- CaCO3 (aragonite, along c): linear thermal expansion coefficient (measured) 32 10⁻⁶/K